Values from experiment

- CdTe (at 10600 nm, cubic): refractive index (measured) 2.7
- NaCl (at 627 nm, 291 K): refractive index (measured) 1.5
- RbH2PO4 (at 300 nm, in the basal plane): refractive index (measured) 1.5
- LiNbO3 (at 1152.3 nm, congruently melting composition, in the basal plane, 293 K): refractive index (measured) 2.2
- FePO4(H2O)3 (at 589 nm, koninckite, middle principal value): refractive index (measured) 1.6
- Ca2SiO4 (at 589 nm, β, greatest principal value): refractive index (measured) 1.7
- Na2B4O7 (amorphous, at 486 nm, fused borax glass): refractive index (measured) 1.5
- CaV2O6(H2O)4 (at 589 nm, rossite, single listed index): refractive index (measured) 1.8
- GaN (P63mc, wurtzite, far infrared, below TO phonon (static), along c, 298 K): refractive index (measured) 3.2
- KIO3 (at 500 nm, triclinic, greatest principal value): refractive index (measured) 1.8
- InSb (at 488 nm): refractive index (measured) 3.5
- Pb2(UO2)3(PO4)2(OH)4(H2O)3 (at 589 nm, dumontite): refractive index (measured) 1.9
- KH2PO4 (at 589 nm, along c): refractive index (measured) 1.5
- CaSO4 (at 589 nm, anhydrite, single listed value): refractive index (measured) 1.6
- SiO2 (P3221, at 589 nm, quartz, in the basal plane): refractive index (measured) 1.5
- (NH4)2PtCl4 (middle principal value): refractive index (measured) 1.7